[measured] Co: shear modulus = 79.92 GPa
[measured] C (amorphous, film, ta-C, 88% sp3, hydrogen-free): shear modulus = 337 GPa
[measured] Si3N4 (ceramic, hot pressed, density 3.05 g/cm3, not fully dense): shear modulus = 101 GPa
[measured] Be: shear modulus = 156 GPa
[measured] La (α, hexagonal): shear modulus = 15 GPa
[measured] Pd: shear modulus = 41.2 GPa
[measured] Y3Fe5O12 (Ia-3d, garnet, Hill average of single-crystal elastic constants, 293 K): shear modulus = 78.33 GPa
[measured] Ag (polycrystal): shear modulus = 26.478 GPa
[measured] Cu (Fm-3m, fcc): shear modulus = 44 GPa
[measured] Al: shear modulus = 25.94 GPa
[measured] MgO (298 K): shear modulus = 132 GPa
[measured] Cu (minimum over directions, along [111]): shear modulus = 30.4 GPa
[measured] SrTiO3: shear modulus = 116.8 GPa
[measured] Cu0.706Zn0.294 (polycrystal, 70-30 brass, nominal composition): shear modulus = 41.4 GPa
[measured] MgO (Fm-3m, periclase, Hill average from single-crystal moduli, 298 K): shear modulus = 130.3 GPa
[measured] TiZrHfBeNi (amorphous): shear modulus = 38.7 GPa
[measured] Al (polycrystal, worked, 0.5% Fe and 0.4% Cu impurity, 291 K): shear modulus = 26.7 GPa
[measured] Ti (polycrystal, annealed): shear modulus = 44.8 GPa
[measured] Si: shear modulus = 68.9 GPa
[measured] Mg2SiO4 (1700 K): shear modulus = 61.2 GPa
[measured] Na0.62WO3 (cubic, Hill average from measured single-crystal constants, 508 K): shear modulus = 122.5 GPa
[measured] NaBrO3 (cubic, Hill average of single-crystal constants, adiabatic, 300 K): shear modulus = 16.69 GPa
[measured] CaMgSiO4 (monticellite (olivine), isotropic average, 298 K): shear modulus = 55.2 GPa
[measured] SiO2 (amorphous, vitreous silica, under 100 ppm water, 873 K): shear modulus = 33.3 GPa
[measured] MnO (polycrystal, cubic, isotropic average from single-crystal data, 293 K): shear modulus = 66 GPa
[measured] Al2O3 (ceramic, 99.5% alumina, >99% dense, unannealed baseline): shear modulus = 149.6 GPa
[measured] VN (isotropic average): shear modulus = 159 GPa
[measured] RbBr (Fm-3m, rock salt, Hill average of measured single-crystal constants, 300 K): shear modulus = 6.35 GPa
[measured] Li0.33La0.56TiO3: shear modulus = 80 GPa
[measured] Pt: shear modulus = 65.1 GPa
[measured] Si (300 K): shear modulus = 64 GPa
[measured] As2Se3 (amorphous): shear modulus = 7 GPa